Values from experiment

In the laboratory, PbSe (Fm-3m, rock-salt, direct, 4 K) shows a band gap of 0.2 eV.
In the laboratory, ZnO (P63mc, wurtzite, 4 K) shows a band gap of 3.4 eV.